Laboratory data

Pb10(GeO4)3(SO4)3F2 (hexagonal, calculated from X-ray cell) | experimental | density 7.18 g/cm³